Laboratory data

Researchers measured Ni (approximate) and found that its longitudinal speed of sound is 5.6 km/s.
When CaCO3 (R-3c, calcite, Hill average from measured single-crystal stiffnesses, 298 K) is measured, the longitudinal speed of sound is 6.6 km/s.
Researchers measured Nb (298 K) and found that its longitudinal speed of sound is 5.1 km/s.
When CaMg(CO3)2 (dolomite, isotropic polycrystal average) is measured, the longitudinal speed of sound is 7 km/s.